The conduction band of TlInSe2 lies 1.21 eV above its valence band. ThTl3 is a metal, with no bandgap. TlV6S8 has a bandgap of 0 eV. It is a metal. The bandgap is 1.8 eV in InTlSnS4, against 0.84 eV in CdTl2Se4. TlMo6Se8 has a bandgap of 0 eV. It is a metal.